Ni (fcc, annealed) by measurement -> Vickers hardness 75 kgf/mm²
Fe80B20 (amorphous, metallic glass fibre) by measurement -> Vickers hardness 1100 kgf/mm²
Sb2Se3 (Pnma, antimonselite, 30 g load, natural mineral) by measurement -> Vickers hardness 120 kgf/mm²
NbC (rock salt) by measurement -> Vickers hardness 2470 kgf/mm²
Pb by measurement -> Vickers hardness 6.7 kgf/mm²
NbC by measurement -> Vickers hardness 2800 kgf/mm²
TiFe0.81Cr0.13Ni0.06 (body-centred cubic, layer in diffusion bond) by measurement -> Vickers hardness 740 kgf/mm²
C (amorphous, film, a-C, dc magnetron sputtered at 10 W) by measurement -> Vickers hardness 2400 kgf/mm²